In the laboratory, NaPO3 shows a melting point of 615 °C.
In the laboratory, Cu3Si (η) shows a melting point of 850 °C.